Task: give the experimental result for SiO2 (α-quartz).
Answer: piezoelectric coefficient d14 -0.73 pC/N

Task: give the experimental result for Ca3TaGa3Si2O14 (langasite type, 290 K).
Answer: piezoelectric coefficient d14 4.8 pC/N

Q: What piezoelectric coefficient d14 has been measured for Bi12GeO20 (cubic)?
A: 31 pC/N.

Task: give the experimental result for InAs.
Answer: piezoelectric coefficient d14 1.1 pC/N

Task: give the experimental result for CuCl (nantokite).
Answer: piezoelectric coefficient d14 27 pC/N